| Compound | $E_g$ (eV) |
|---|---|
| K2EuSiSe5 | 2.0 |
| KBr | 7.4 |